Values from experiment

When Ca3TaAl3Si2O14 (langasite type, 298 K) is measured, the piezoelectric coefficient d11 is 4.3 pC/N.